Experimental results

compound	piezoelectric coefficient d14 (lab-measured) [pC/N]
SiO2 (quartz)	-0.7
ZnS	3.18
NH4H2AsO4	36.5
InP (F-43m, zincblende, magnitude only, sign undetermined; converted from measured e14 using c44; Cr-doped n-type, 300 K)	0.87